## FeO(OH) (at 589 nm, lepidocrocite, least principal value)
Measured results
refractive index: 1.93

## CaF2 (Fm-3m, at 9429.1 nm, fluorite, in air)
Measured results
refractive index: 1.3161

## AlN (P63mc, wurtzite, 300 K)
Measured results
refractive index: 2.2

## NaNO3 (at 527 nm, along c)
Measured results
refractive index: 1.3374

## SiO2 (amorphous, film, thermally grown on Si)
Measured results
refractive index: 1.46

## CaHAsO4(H2O) (at 589 nm, haidingerite, single value)
Measured results
refractive index: 1.602

## K2UF6 (at 589 nm, middle principal value)
Measured results
refractive index: 1.484

## CaMg0.931Ti0.069Al0.137Si1.863O6 (at 589 nm, clinopyroxene, middle principal value)
Measured results
refractive index: 1.69

## CaF2 (film, at 550 nm)
Measured results
refractive index: 1.43

## (CaO)2(Al2O3)(SiO2)(H2O)8 (at 589 nm, in the basal plane)
Measured results
refractive index: 1.512

## Au (at 600 nm, bulk metal)
Measured results
refractive index: 0.23

## Y3Al5O12 (cubic, Nd-doped)
Measured results
refractive index: 1.823

## BaTi0.97Fe0.03O3 (film, at 532 nm)
Measured results
refractive index: 2.14

## PbNb4O11 (at 1064.2 nm, greatest principal value)
Measured results
refractive index: 2.3254

## Ca11(SiO4)4O2S (I-4m2, at 589 nm, jasmundite, in the basal plane)
Measured results
refractive index: 1.715

## Ge (at 5000 nm)
Measured results
refractive index: 4